Measured properties

| formula | density [g/cm³], measured |
|---|---|
| BaZnGeSe4 (orthorhombic, calculated from X-ray cell) | 4.897 |
| CsCl (298 K) | 3.988 |
| LiBH4 | 0.67 |
| Ge3.5Sn3.5Sb2Te10 (cubic, quenched metastable high-temperature phase) | 6.332 |
| BaHBr (P4/nmm, PbClF type, 298 K) | 4.73 |
| NaAl6Sb7Te8Cl24 (triclinic, calculated from X-ray cell, 293 K) | 3.43 |
| NiO (Fm-3m, polycrystal, rock salt) | 6.801 |
| ThSiO4 (huttonite) | 7.1 |
| Pt (cubic close-packed) | 21.46 |
| Ni3C (298 K) | 7.957 |
| Ni0.689Fe0.311 | 8.5 |
| TmFe10Mo2 (I4/mmm, ThMn12 type, theoretical density from lattice constants) | 8.8114 |
| H2O (ice I, 273 K) | 0.917 |
| Nd3Ga5SiO14 (P321, langasite, X-ray density) | 6.013 |
| U2N3 | 11.24 |
| EuS (cubic) | 5.74 |
| Ni0.438Fe0.562 (polycrystal, solid solution, composition converted from nominal wt%, annealed in H2 at 1140 C) | 8.17 |
| CaSO4 (Cmcm, anhydrite, specific gravity) | 2.9 |
| RbCN | 2.32 |
| Ti (near STP) | 4.506 |
| (KMgClSO4)4(H2O)11 (kainite) | 2.13 |
| NaF (given as specific gravity) | 2.79 |
| MgSO4(H2O) (C2/c, kieserite, measured specific gravity) | 2.571 |
| GeTe (distorted NaCl type) | 6.2 |
| SiO2 (tridymite, natural mineral, from specific gravity) | 2.27 |
| Ge7SnSb2Te7Se4 (amorphous) | 5.63 |
| Be (theoretical density) | 1.85 |
| Sc (hcp, 298 K) | 3.016 |
| Ti | 4.509 |
| InPO4(H2O) (triclinic, calculated from X-ray cell) | 4.088 |
| In18Sn7S34 (orthorhombic, calculated from X-ray cell) | 5.03 |
| Si6O3H6 (293 K) | 1.32 |